Measured properties

According to lab measurements, Ge (effective, vacancy-controlled, low dislocation density, for Cu) has an activation energy of diffusion of 1.55 eV.
In the laboratory, GaAs (intrinsic diffusivity (p = ni), doubly positive defect term, for Zn) shows an activation energy of diffusion of 3.21 eV.
In the laboratory, TiC0.87 (for C, 2073 to 2373 K) shows an activation energy of diffusion of 4.6 eV.
According to lab measurements, Cu (for H) has an activation energy of diffusion of 0.4068 eV.
According to lab measurements, GaAs (atomic Si diffusion, for Si) has an activation energy of diffusion of 2.45 eV.
According to lab measurements, GaAs (for As, 700 to 1250 K) has an activation energy of diffusion of 3.2 eV.
In the laboratory, KCl (vacancy pair component, for Cl, 816 to 1020 K) shows an activation energy of diffusion of 2.39 eV.
According to lab measurements, Zr0.858Ca0.142O2 (fluorite, tracer diffusion, for O) has an activation energy of diffusion of 1.53 eV.
In the laboratory, Ag0.523Zn0.477 (β, for Ag) shows an activation energy of diffusion of 0.76321 eV.
According to lab measurements, KI (for H2O, 453 to 873 K) has an activation energy of diffusion of 0.56 eV.
According to lab measurements, Mg (for Mg) has an activation energy of diffusion of 1.3877 eV.
According to lab measurements, V (for H) has an activation energy of diffusion of 0.043 eV.
According to lab measurements, Si (interstitial solute, for Au) has an activation energy of diffusion of 0.39 eV.
According to lab measurements, Si (annealed in N2, for P, 1083 to 1373 K) has an activation energy of diffusion of 2.74 eV.
According to lab measurements, KCl (for H2O, 453 to 973 K) has an activation energy of diffusion of 0.8 eV.
In the laboratory, Ta (for C, 463 to 2953 K) shows an activation energy of diffusion of 1.6739 eV.
According to lab measurements, InAs (F-43m, zincblende, for Cu) has an activation energy of diffusion of 0.52 eV.
In the laboratory, SiO2 (amorphous, film, B2O3 vapor, O2 + N2, for B) shows an activation energy of diffusion of 2.38 eV.
In the laboratory, Au (fcc, single-exponential Arrhenius interpretation, for Au) shows an activation energy of diffusion of 1.81 eV.
According to lab measurements, Tl2Se (polycrystal, in vacuum, for Tl, 423 to 573 K) has an activation energy of diffusion of 0.61 eV.
In the laboratory, TiO2 (P42/mnm, rutile, for Ti, along c, 1470 to 1783 K) shows an activation energy of diffusion of 2.6 eV.
According to lab measurements, Ge (Sb-doped Ge, for Be) has an activation energy of diffusion of 2.5 eV.
In the laboratory, CdTe (for Fe, 1173 K) shows an activation energy of diffusion of 0.77 eV.
In the laboratory, Fe (Fm-3m, γ (fcc), for C) shows an activation energy of diffusion of 1.4961 eV.